| composition | diffusion prefactor D0 [cm²/s], measured |
|---|---|
| SiO2 (amorphous, film, B2O3 vapor, O2 + N2, for B) | 7.23e-06 |
| Fe (Fm-3m, γ (fcc), for H) | 0.011 |
| Ge (for In) | 0.45 |
| CdTe (Cd-saturated, for Fe) | 1.16e-05 |
| SiO2 (amorphous, film, phosphosilicate source, N2, for P) | 0.19 |
| NaAlSi3O8 (albite, for Na) | 0.0012 |
| Fe (ferrite, for Mn) | 1.5 |
| Si (doubly negative vacancy term, scales (n/ni)^2, for P) | 44 |
| Ge (Fd-3m, diamond, for Ge, 1039 to 1201 K) | 7.8 |
| Bi2O3 (powder, in air, for Bi, 873 to 973 K) | 4.3e-06 |
| SiO2 (amorphous, film, B2O3 vapor, Ar, for B) | 0.00012 |
| Si (singly positive defect component, equilibrium, for B) | 0.76 |
| C (graphite, for Th, along c, 2073 to 2473 K) | 2.5 |
| Fe2SiO4 (olivine, M1 site, high-temperature region, for Mg, 1398 to 1473 K) | 0.029 |
| Ti (polycrystal, β, lower-energy term of two, for Nb, 1273 to 1873 K) | 0.005 |
| Mo (annealed in vacuum, for Co, 2123 to 2603 K) | 18 |
| Ge (for Au, 873 to 1173 K) | 225 |
| Ti (polycrystal, β, lower-energy term of two, for Fe, 1173 to 1873 K) | 0.0078 |
| NaCl (below 550 C, for Na) | 1.6e-05 |
| Ge (Fd-3m, diamond, for Ge) | 32 |
| InP (for P, 1176 to 1283 K) | 7e+10 |
| Co (technical cobalt, 98.4% purity, for Co) | 0.2 |
| ZnSiP2 (I-42d, for Cu, 900 to 1100 K) | 0.0012 |
| Ge (for P, 873 to 1173 K) | 3.3 |
| Cd (for Cd, in the basal plane) | 0.1 |
| InP (for Ag, 800 to 1200 K) | 0.00036 |
| Fe (Im-3m, α, bcc, ferromagnetic range, for Cr) | 0.44 |
| Mo (bcc, low-temperature term of two-exponential fit, for Mo) | 0.031 |
| Si (substitutional mechanism, for Al) | 4.8 |
| Si (open tube, high vacuum, for Al) | 1.8 |
| Fe (for Co, 1073 to 1178 K) | 64 |
| Al0.9843Cu0.0157 (polycrystal, for Zn, 754 to 855 K) | 0.33 |